Values from experiment

composition & method & optical gap [eV] \\
\hline
Hg0.835Cd0.165Te (n-type, effective donors 4e16 cm-3, Burstein-Moss shifted above fundamental gap, infrared transmission, 77 K) & experiment & 0.08 \\
ZrO2 (direct, bulk) & experiment & 5.2 \\
Ga2O3 (β, along [001]) & experiment & 4.56 \\
Ga0.906Ge0.094N0.938 (film, 1.3e+18 carriers per cm³, wurtzite, direct Tauc plot, n-type, sputtered at 400 C, 120 W, UV-Vis Tauc plot, 298 K) & experiment & 3.02 \\
Ta2O5 (amorphous, film, reactively sputtered, first absorption edge, optical absorption) & experiment & 4.1 \\
CdS (film, polycrystalline, chemical bath deposited, annealed in H2, UV-visible transmission) & experiment & 2.34 \\
GaAs (amorphous, film, sputtered, fully annealed, energy where absorption is 10^4 cm-1) & experiment & 0.61 \\
Al0.66Ta0.34O1.84 (amorphous, film, metal ratio given, oxygen content from full oxidation) & experiment & 4.15 \\
Sb2O3 (cubic) & experiment & 4.0 \\
Cu3SbSe4 (reported gaps scatter widely, probably from defects, absorption, 300 K) & experiment & 0.31 \\
CuYO2 (film, delafossite, direct) & experiment & 3.5 \\
MoO3 (film, CVD, as-deposited at 200 C, indirect allowed, Tauc plot) & experiment & 2.55 \\